Reported measurements

- Mg0.75Fe0.41Al1.85O4 (Fd-3m, spinel, pleonaste with traces of Ti): unit cell (lab-measured) a = 8.128 Å
- Ag0.4Cu1.6Se (Fm-3m, FCC, 673 K): unit cell (lab-measured) a = 5.906 Å
- NaBaTiNbO6 (perovskite, cubic or pseudocubic cell): unit cell (lab-measured) a = 3.97 Å
- Cu3Pt (Pm-3m, ordered Cu3Au type): unit cell (lab-measured) a = 3.682 Å
- Mn(UO2)2(PO4)2(H2O)8 (powder, lehnerite, monoclinic): unit cell (lab-measured) a = 7.04 Å, b = 17.16 Å, c = 6.95 Å
- AlOOH (boehmite): unit cell (lab-measured) a = 3.7 Å, b = 12.277 Å, c = 2.868 Å
- Cd3N2 (cI80): unit cell (lab-measured) a = 10.81 Å
- Nb3Au0.1Rh0.9 (Pm-3n, polycrystal, W3O type (cP8)): unit cell (lab-measured) a = 5.141 Å
- CaF2 (cubic cell edge, two-digit value): unit cell (lab-measured) a = 5.4 Å
- LiNdGeO4: unit cell (lab-measured) a = 5.096 Å, b = 11.923 Å, c = 5.399 Å
- KClO4 (orthorhombic): unit cell (lab-measured) a = 8.857 Å, b = 5.663 Å, c = 7.254 Å
- KNd(SO4)2 (powder, triclinic): unit cell (lab-measured) a = 6.919 Å, b = 5.307 Å, c = 9.053 Å